Measured properties

compound & method & linear thermal expansion coefficient [10⁻⁶/K] \\
\hline
U (α, orthorhombic, along b, 298 to 898 K) & experiment & -9.3 \\
TaB2 (P6/mmm, AlB2 type, 298 K) & experiment & 5.1 \\
TaC (773 K) & experiment & 6.6 \\
SiO2 (β quartz, mean from room temperature, includes α-β transition, 298 to 1273 K) & experiment & 14.58 \\
ZrO2 (monoclinic, along c, 300 to 1032 K) & experiment & 11.9 \\
TiO2 (axis average (2a+c)/3, 299 to 943 K) & experiment & 8.93 \\
Nb0.019Ta0.981 (provisional smoothed values, annealed, 1600 K) & experiment & 7.9 \\
Cu (commercial copper 110, 293 to 373 K) & experiment & 16.9 \\